formula & method & superconducting temperature [K] \\
\hline
FeSe (approximate) & experiment & 8 \\
Y0.7Th0.3C1.58 (I-43d, sesquicarbide, Pu2C3 type) & experiment & 17 \\
MgB2 (P6/mmm, AlB2 type) & experiment & 39 \\
YBa2Cu3O7 (film, pulsed laser deposited on biaxially textured YSZ buffer on Ni, transition width 1 K) & experiment & 89.5 \\